| composition | static permittivity, experimental |
|---|---|
| MgAl2O4 (Fd-3m, spinel, 100 Hz to 100 kHz) | 8.4 |
| Ca2P2O7 (ceramic, β, microwave frequency) | 8.4 |
| ZnO (along c) | 8.8 |
| Al2O3 (ceramic, 99.9% pure, sintered, at 10 GHz, 773 K) | 10 |
| HfO2 (film, approximate value, gate insulator) | 20 |
| SrBi2Ta2O9 (film, 240 nm film, Pt/SBT/Pt capacitor) | 250 |
| Sm2O3 (film) | 16 |
| CaBi2Ta2O9 (ceramic, 298 K) | 81 |
| CaSO4(H2O)2 (C2/c, gypsum) | 6.8 |
| TiO2 (P42/mnm, rutile, in the basal plane) | 83 |
| KSr2Nb5O15 (tetragonal tungsten bronze, single domain, at 15 kHz, along c, 295 K) | 490 |
| PbZn0.3033Nb0.6067Ti0.09O3 (rhombohedral perovskite, constant strain (clamped), poled along [111], along [111], 298 K) | 2200 |
| Sr(La0.5Nb0.5)O3 (ceramic, microwave frequency) | 37 |
| Mg3Si4O10(OH)2 (talc) | 9.3 |
| Al2O3 (film, gate dielectric) | 9 |
| PbS (Fm-3m, NaCl type, 77 K) | 184 |